compound & method & density [g/cm³] \\
\hline
Mg(NH4)2(SO4)2(H2O)6 (P21/c) & experiment & 1.7 \\